Band gap
- cerium monoantimonide (CeSb): 0 eV
- CsSbS6: 2.25 eV